Experimental results

Experiment gives AgBr (thermal activation energy for bulk Ag Frenkel pair generation, for Ag) a Frenkel pair formation energy of 1.2 eV.
Experiment gives Cu (after electron irradiation, from stored energy per resistivity recovery, for Cu) a Frenkel pair formation energy of 4.2 eV.
Experiment gives RbCl (undoped, from ionic conductivity analysis, for Cl) a Frenkel pair formation energy of 3.5 eV.
Experiments find that UO2 (for O) has a Frenkel pair formation energy of 3.44 eV.
Experiments find that CaF2 (Fm-3m, fluorite, anion Frenkel, for F) has a Frenkel pair formation energy of 2.8 eV.
Experiments find that AgBr (Fm-3m, NaCl type, approximate value, for Ag) has a Frenkel pair formation energy of 1.2 eV.
Experiments find that CaF2 (for F) has a Frenkel pair formation energy of 2.81 eV.
Experiment gives AgCl (enthalpy term of free energy 1.44 eV - 9.4 kT, for Ag) a Frenkel pair formation energy of 1.44 eV.
Experiments find that BaF2 (for F) has a Frenkel pair formation energy of 1.9 eV.
Experiments find that AgI (P63mc, wurtzite) has a Frenkel pair formation energy of 0.69 eV.
Experiment gives AgBr (for Ag) a Frenkel pair formation energy of 1.134 eV.
Experiments find that UO2 (for O) has a Frenkel pair formation energy of 3.4 eV.
Experiments find that AgI (β) has a Frenkel pair formation energy of 0.7 eV.
Experiments find that AgCl (enthalpy term of the Frenkel free enthalpy, for Ag) has a Frenkel pair formation energy of 1.44 eV.
Experiment gives CaF2 (for F) a Frenkel pair formation energy of 2.7 eV.
Experiment gives BaF2 (Fm-3m, fluorite, for F) a Frenkel pair formation energy of 1.8 eV.